Experimental results

Experiments find that SiO2 (at 589 nm, quartz, birefringent) has a refractive index of 1.544.

Experiments find that Gd3Sc2Ga3O12 (at 1060 nm, garnet) has a refractive index of 1.925.

Experiments find that ZnAl2O4 (Fd-3m, at 589 nm, gahnite (spinel)) has a refractive index of 1.79.

Experiment gives PbB4O7 (at 589 nm, greatest principal value) a refractive index of 1.936.

Experiments find that Na2Cr2O7(H2O)2 (P21/m, at 589 nm, monoclinic, greatest principal value) has a refractive index of 1.751.

Experiments find that Na10Fe2(SiO3)8 (at 589 nm, greatest principal value) has a refractive index of 1.625.

Experiment gives Fe2(MoO4)3(H2O)8 (at 589 nm, ferrimolybdite, greatest principal value) a refractive index of 1.935.

Experiment gives K5(UO2)2F9 (at 589 nm, least principal value) a refractive index of 1.479.

Experiments find that YAlO3 (perovskite, Ce-doped scintillator, emission peak 370 nm) has a refractive index of 1.95.

Experiments find that CaAl2Si2O8 (at 589 nm, hexagonal anorthite, in the basal plane) has a refractive index of 1.585.

Experiments find that KCe(SO4)2(H2O) (P21/c, at 591 nm, middle principal value, 298 K) has a refractive index of 1.588.

Experiments find that SrF2 (Fm-3m, fluorite, Nd-doped laser crystal) has a refractive index of 1.44.

Experiment gives Al2SiO5 (at 589 nm, sillimanite, single representative index of anisotropic mineral) a refractive index of 1.66.

Experiments find that Pb (at 589 nm, cubic, 298 K) has a refractive index of 2.01.

Experiments find that ZnTe (film, visible) has a refractive index of 2.8.

Experiments find that Ca5(PO4)3(OH) (at 589 nm, hydroxyapatite, in the basal plane) has a refractive index of 1.651.